Laboratory data

Task: give the experimental result for CuCl (F-43m, zincblende).
Answer: zone-centre TO phonon 155 cm⁻¹

Task: give the experimental result for CsF (Fm-3m, film, NaCl structure, 298 K).
Answer: zone-centre TO phonon 127 cm⁻¹

Q: What zone-centre TO phonon has been measured for NaF (film, frequency of maximum absorption)?
A: 246.4 cm⁻¹.

Q: What zone-centre TO phonon has been measured for Si (isotopically enriched 28Si, degenerate TO/LO, 298 K)?
A: 521.4 cm⁻¹.

Task: give the experimental result for BP (F-43m, zincblende, 298 K).
Answer: zone-centre TO phonon 799 cm⁻¹

Q: What zone-centre TO phonon has been measured for AlN (P63mc, wurtzite, E1)?
A: 666.7 cm⁻¹.

Q: What zone-centre TO phonon has been measured for CsCl?
A: 95.6 cm⁻¹.

Q: What zone-centre TO phonon has been measured for ZnO (P63mc, wurtzite, A1)?
A: 381 cm⁻¹.

Q: What zone-centre TO phonon has been measured for KI?
A: 100 cm⁻¹.

Task: give the experimental result for Hg0.8Cd0.2Te (zinc blende, HgTe-like mode, p-type, 77 K).
Answer: zone-centre TO phonon 122 cm⁻¹

Q: What zone-centre TO phonon has been measured for CuCl (zincblende, k = 0)?
A: 182 cm⁻¹.

Task: give the experimental result for CdF2 (Fm-3m, fluorite).
Answer: zone-centre TO phonon 200 cm⁻¹

Task: give the experimental result for PbSe (300 K).
Answer: zone-centre TO phonon 44 cm⁻¹

Q: What zone-centre TO phonon has been measured for BaO (cubic)?
A: 132 cm⁻¹.

Q: What zone-centre TO phonon has been measured for LiI (300 K)?
A: 141.6 cm⁻¹.

Task: give the experimental result for Sr0.27Ba0.73F2 (Fm-3m, fluorite).
Answer: zone-centre TO phonon 195 cm⁻¹

Task: give the experimental result for InSb (film, thin strained film on GaAs, disorder-activated, 80 K).
Answer: zone-centre TO phonon 182 cm⁻¹

Q: What zone-centre TO phonon has been measured for BAs (F-43m, zinc blende)?
A: 695 cm⁻¹.

Task: give the experimental result for ZnO (P63mc, ceramic, wurtzite, E1, Mn-doped (1% and higher), 298 K).
Answer: zone-centre TO phonon 410.8 cm⁻¹

Q: What zone-centre TO phonon has been measured for KCl (Fm-3m, film, NaCl structure, 90 K)?
A: 150 cm⁻¹.

Task: give the experimental result for GaN (P63mc, wurtzite, A1, 298 K).
Answer: zone-centre TO phonon 532 cm⁻¹

Q: What zone-centre TO phonon has been measured for Ge (300 K)?
A: 300 cm⁻¹.

Task: give the experimental result for KF (Fm-3m, NaCl structure, 300 K).
Answer: zone-centre TO phonon 202 cm⁻¹

Q: What zone-centre TO phonon has been measured for AgBr (290 K)?
A: 79.5 cm⁻¹.

Task: give the experimental result for GaAs ((100) substrate).
Answer: zone-centre TO phonon 268 cm⁻¹

Task: give the experimental result for MnO (main resonance of two-oscillator fit).
Answer: zone-centre TO phonon 262 cm⁻¹

Task: give the experimental result for GaAs (factorized oscillator fit).
Answer: zone-centre TO phonon 268.8 cm⁻¹

Task: give the experimental result for CdSe (A1 or E1 not distinguished).
Answer: zone-centre TO phonon 173.8 cm⁻¹

Task: give the experimental result for CdS.
Answer: zone-centre TO phonon 240 cm⁻¹

Q: What zone-centre TO phonon has been measured for GaAs (F-43m, zincblende)?
A: 268.5 cm⁻¹.

Q: What zone-centre TO phonon has been measured for ZnO (P63mc, wurtzite, E1, bulk)?
A: 410 cm⁻¹.

Q: What zone-centre TO phonon has been measured for CsF (300 K)?
A: 126.8 cm⁻¹.